{"formula": "Ca0.16Zr0.84O1.84 (16 mol% CaO, for Zr)", "source": "experimental", "activation energy of diffusion [kcal/mol]": 109}
{"formula": "Fe (Im-3m, polycrystal, α, for Ni, 973 to 1173 K)", "source": "experimental", "activation energy of diffusion [kcal/mol]": 61.9}